(MgSO3)3(NH4)2SO3(H2O)6 (298 K) | experimental | formation enthalpy -5770.7 kJ/mol
Mn(OH)2 (298 K) | experimental | formation enthalpy -701.4 kJ/mol
CdTe | experimental | formation enthalpy -100 kJ/mol
CuBr2 (monoclinic) | experimental | formation enthalpy -142 kJ/mol
SiC (298 K) | experimental | formation enthalpy -71.4 kJ/mol
KH (fcc) | experimental | formation enthalpy -57.7 kJ/mol
GeS2 (298 K) | experimental | formation enthalpy -125.4 kJ/mol
Sb6O13 (298 K) | experimental | formation enthalpy -2806.8 kJ/mol
ZnO (P63mc, wurtzite, 298 K) | experimental | formation enthalpy -348 kJ/mol
YF3 (298 K) | experimental | formation enthalpy -1718.8 kJ/mol
Sr3UO6 (298.15 K) | experimental | formation enthalpy -3263.5 kJ/mol
Hg2(NO3)2(H2O)2 | experimental | formation enthalpy -866 kJ/mol
As4Se4 (P21/c, monoclinic, 298.15 K) | experimental | formation enthalpy -154 kJ/mol
Sr(IO3)2(H2O)1 (298 K) | experimental | formation enthalpy -1310.4 kJ/mol
HClO4(H2O) (Pnma, orthorhombic, 298 K) | experimental | formation enthalpy -384.5 kJ/mol
Na2CrO4 (orthorhombic, 298 K) | experimental | formation enthalpy -1342 kJ/mol
EuSe (derived from mean atomisation enthalpy, 298.15 K) | experimental | formation enthalpy -450.4 kJ/mol
Mg3N2 (cubic) | experimental | formation enthalpy -461 kJ/mol
Sc(OH)3 (298 K) | experimental | formation enthalpy -1363.6 kJ/mol
Fe3Se4 (γ, mean of two investigations, 298.15 K) | experimental | formation enthalpy -235 kJ/mol
BiF3 (298 K) | experimental | formation enthalpy -887 kJ/mol
Li2CO3 (298 K) | experimental | formation enthalpy -1215.9 kJ/mol
Fe4N (298 K) | experimental | formation enthalpy -10.8 kJ/mol
LiCl | experimental | formation enthalpy -408.1 kJ/mol
Ta4Al (298 K) | experimental | formation enthalpy -43.5 kJ/mol
N2O5 (solid, 298 K) | experimental | formation enthalpy -41.3 kJ/mol
Cs2Te | experimental | formation enthalpy -361.42 kJ/mol
CrN (Fm-3m, B1, 298 K) | experimental | formation enthalpy -123.1 kJ/mol
Rb2O2 (orthorhombic, 298 K) | experimental | formation enthalpy -435 kJ/mol
TiH2 (298 K) | experimental | formation enthalpy -140 kJ/mol
VF4 | experimental | formation enthalpy -1340 kJ/mol
MnS | experimental | formation enthalpy -205.2 kJ/mol